formula & method & unit cell \\
\hline
W2B (I4/mcm, CuAl2 type (C16)) & experiment & a = 5.56 Å, c = 4.74 Å \\
YbBa2Cu3O7 (orthorhombic) & experiment & a = 3.798 Å \\
IrF4 (orthorhombic) & experiment & a = 9.64 Å, b = 9.25 Å, c = 5.67 Å \\
MgAl2O4 (Fd-3m, spinel, regression of lattice parameter data, value at 0 C, 273 K) & experiment & a = 8.078 Å \\
C (graphite) & experiment & a = 2.464 Å \\
Al0.9783Cu0.0217 (solid solution, 4.97 wt% Cu, 811 K) & experiment & a = 4.105 Å \\
Y3Si3O10(OH) (monoclinic, P21/n, unique axis c, gamma 96.92 deg) & experiment & a = 10.343 Å, b = 7.284 Å, c = 11.093 Å \\
FeRh (Fm-3m, fcc, quenched from melt) & experiment & a = 3.74 Å \\
W2C (hexagonal) & experiment & a = 2.99 Å, c = 4.72 Å \\
NH4Cl (Fm-3m, rock-salt, high-temperature phase, above 184.3 C) & experiment & a = 6.53 Å \\
Na3HfF7 (I4/mmm, α-Na3UF7 type) & experiment & a = 5.31 Å, c = 10.5 Å \\
Cr (film, 50 nm thick polycrystalline film, gold-capped) & experiment & a = 2.89 Å \\
Ca2MgAl2(SiO4)(Si2O7)(OH)2(H2O) (pumpellyite-(Mg)) & experiment & a = 8.812 Å, b = 5.895 Å, c = 19.116 Å \\
MoN (P-6m2, Bh (WC type)) & experiment & a = 2.86 Å, c = 2.8 Å \\
Ca2RhF7 (Ca2AlF7 type) & experiment & a = 7.871 Å, b = 7.147 Å, c = 9.78 Å \\
LiNi0.6Co0.1Mn0.3O2 (R-3m, powder, α-NaFeO2 type, polycrystalline secondary particles, 1.18% Ni on Li sites) & experiment & a = 2.874 Å, c = 14.238 Å \\